Measured properties

## Al2O3 (R-3c, α, 900 K)
Measured results
elastic constant C12: 167.1 GPa

## Dy
Measured results
elastic constant C12: 25.5 GPa

## MgAl2O4 (Fd-3m, spinel, 298 K)
Measured results
elastic constant C12: 153.72 GPa

## Mo (bcc)
Measured results
elastic constant C12: 163 GPa

## CdS (hexagonal, 298 K)
Measured results
elastic constant C12: 54.6 GPa

## GaAs (F-43m, zincblende, 298 K)
Measured results
elastic constant C12: 53.7 GPa

## Hf
Measured results
elastic constant C12: 77 GPa

## MgAl2O4 (spinel, 300 K)
Measured results
elastic constant C12: 168.7 GPa

## LiTaO3 (293 K)
Measured results
elastic constant C12: 52.3 GPa

## Mg3Al2Si3O12 (Ia-3d, pyrope, garnet, 298 K)
Measured results
elastic constant C12: 111.1 GPa

## HgIn2Te4 (I-42m, defect stannite, 77 K)
Measured results
elastic constant C12: 25.4 GPa

## CsCl (293 K)
Measured results
elastic constant C12: 9.2 GPa

## HgS (α (cinnabar), constant electric field)
Measured results
elastic constant C12: 7.02 GPa

## LiF (adiabatic)
Measured results
elastic constant C12: 43.3 GPa

## RbCl (295 K)
Measured results
elastic constant C12: 6.47 GPa

## LiH (7Li isotope, adiabatic, 298 K)
Measured results
elastic constant C12: 14.93 GPa